| compound | melting point [K], experimental |
|---|---|
| Cd | 591 |
| Sb (temperature on IPTS-68 scale) | 903.9 |
| CaLa2S4 (cubic) | 2083 |
| Os (hexagonal) | 3318 |